Laboratory data

[lab-measured] YHg2 (P-3m1, CeCd2 type): unit cell = a = 4.779 Å, c = 3.471 Å
[lab-measured] K10Zn4Ge4S17 (cubic, 153 K): unit cell = a = 9.817 Å
[lab-measured] ThTi2O6 (α): unit cell = a = 10.808 Å, b = 8.58 Å, c = 5.196 Å
[lab-measured] TlCl (film, TlI type): unit cell = a = 4.27 Å, b = 12.4 Å, c = 4.74 Å